Reported measurements

According to lab measurements, Al (fcc, 99.996% pure) has a heat capacity of 24.8 J/(mol K). According to lab measurements, HgO has a heat capacity of 46.94 J/(mol K). According to lab measurements, MgCO3 (magnesite, 298 K) has a heat capacity of 75.52 J/(mol K). According to lab measurements, Rb (298 K) has a heat capacity of 31.05 J/(mol K). In the laboratory, Th (Fm-3m, α (fcc), 298 K) shows a heat capacity of 27.33 J/(mol K). In the laboratory, As (mean over range, 273 to 373 K) shows a heat capacity of 25.5 J/(mol K). According to lab measurements, Fe4Al18Si8O46(OH)2 (staurolite, 298.15 K) has a heat capacity of 1277.1 J/(mol K). According to lab measurements, Zr (hcp, 293 K) has a heat capacity of 24.5 J/(mol K).